Measured properties

Measurements on Dy (P63/mmc, hcp, ferromagnetic to helimagnetic) yield a Curie temperature of 90 K. Measurements on Y3Fe28.1Mo0.9 yield a Curie temperature of 376 K. Measurements on FeRh yield a Curie temperature of 675 K. By experiment, one obtains for Gd80Au20 (amorphous) a Curie temperature of 149.45 K. By experiment, one obtains for FeV2O4 (spinel) a Curie temperature of 109 K. Measurements on Pd2MnSn (Fm-3m, Heusler) yield a Curie temperature of 185 K. Measurements on HoFe10Si2 (I4/mmm, ThMn12 type) yield a Curie temperature of 558 K. Measurements on LaFe11.05Co0.94Si1.10 (first-order transition) yield a Curie temperature of 287 K. Measurements on CoMnO3 yield a Curie temperature of 391 K. Measurements on MgFe2O4 (spinel) yield a Curie temperature of 588 K. Measurements on Co (Fm-3m, fcc) yield a Curie temperature of 1400 K. Measurements on Er1.2Cd yield a Curie temperature of 14 K. Measurements on FePd3 (Pm-3m, AuCu3 type) yield a Curie temperature of 499 K. Measurements on Fe15.8Pd84.2 yield a Curie temperature of 377 K. Measurements on FeB (Pnma, FeB type) yield a Curie temperature of 594 K. By experiment, one obtains for MnGa a Curie temperature of 600 K.